compound	superconducting temperature (experimental) [K]
Bi2Sr2Ca2Cu3O10 (film, 2223, thick film)	110
Tl2Ba2CaCu2O8 (ceramic, Tl-2212, onset, approximate)	110
Bi2Sr2Gd1.64Ce0.36Cu2O10 (P4/nmm)	34
Y2Ba4Cu7O15	93
Bi2Sr2CaCu2O8 (Bi-2212, oxygen content 8-delta)	90
La1.83Sr0.17CuO4 (near zero field)	36
YBa2Cu3O7 (oxygen-deficient)	92
FeSe	8.8